When Mg2SiO4 (olivine, Hill average of single-crystal constants, 298 K) is measured, the Poisson's ratio is 0.24. When HfC (298 K) is measured, the Poisson's ratio is 0.17.